{"formula": "PbMoO4 (tetragonal, 293 K)", "source": "experimental", "elastic constant C16 [GPa]": 15.8}
{"formula": "KY(WO4)2 (dielectric axes frame, X=Nm, Y=Ng, Z=Np)", "source": "experimental", "elastic constant C16 [GPa]": -3.3}